[measured] SiC (ceramic, sintered, 3.16 g/cm3): longitudinal speed of sound = 11.94 km/s
[measured] Hg2I2 (tetragonal, Hill average from single-crystal constants, 298 K): longitudinal speed of sound = 1.888 km/s
[measured] InP: longitudinal speed of sound = 4.99 km/s
[measured] LiNbO3 (trigonal, Hill average of single-crystal constants, adiabatic, 293 K): longitudinal speed of sound = 6.617 km/s
[measured] Mg1.8Fe0.2SiO4 (Pnma, olivine): longitudinal speed of sound = 8.317 km/s
[measured] Mg3Al2Si3O12 (pyrope, zero-pressure intercept of fit, preliminary, 298 K): longitudinal speed of sound = 9.16 km/s
[measured] H2O (polycrystal, ice, 273 K): longitudinal speed of sound = 3.98 km/s
[measured] LiCl (Fm-3m, rock salt, Hill average of single-crystal constants, 300 K): longitudinal speed of sound = 5.17 km/s
[measured] Mg2SiO4 (forsterite, along [100]): longitudinal speed of sound = 10.11 km/s
[measured] PbS (298 K): longitudinal speed of sound = 3.75 km/s
[measured] Al2O3 (sapphire, along c): longitudinal speed of sound = 11 km/s
[measured] GaAs: longitudinal speed of sound = 4.73 km/s